Laboratory data

According to lab measurements, Cu0.55Zn0.45 (β-brass, below 1100 K, for Zn) has an activation energy of diffusion of 96 kJ/mol.